formula & method & diffusion prefactor D0 [cm²/s] \\
\hline
Mo (Im-3m, bcc, for C) & experiment & 0.012 \\